Li3Sb (α, hexagonal) by measurement -> unit cell a = 4.701 Å
ThS2 (powder, PbCl2 type) by measurement -> unit cell b = 7.262 Å
CaBe3(PO4)2(OH)2(H2O)4 (weinebeneite) by measurement -> unit cell a = 11.897 Å, b = 9.707 Å, c = 9.633 Å
Li0.67TaS2 (powder, α (2s-derived), alkali content x approximately 2/3) by measurement -> unit cell c = 12.88 Å